Measured properties

- Ru (hcp, 273 K): resistivity (lab-measured) 7.6 μΩ cm
- Cu (solid at melting point, 1357 K): resistivity (lab-measured) 10 μΩ cm
- Mg (P63/mmc, hcp, 573 K): resistivity (lab-measured) 9.5 μΩ cm
- WC (P-6m2, Bh type, simple hexagonal): resistivity (lab-measured) 22 μΩ cm
- Fe (673 K): resistivity (lab-measured) 43 μΩ cm
- Re (P63/mmc, hcp, 298 K): resistivity (lab-measured) 17.9 μΩ cm
- Mo (bcc, 2798 K): resistivity (lab-measured) 78.2 μΩ cm
- VSi2 (293 K): resistivity (lab-measured) 66.5 μΩ cm
- TiC (sample density 4.5 g/cm3, 293 K): resistivity (lab-measured) 50 μΩ cm
- Cu (polycrystal, hard drawn, electrical conductor grade): resistivity (lab-measured) 1.77 μΩ cm
- Sm (298 K): resistivity (lab-measured) 88.3 μΩ cm
- Ti2S3 (293 K): resistivity (lab-measured) 1600 μΩ cm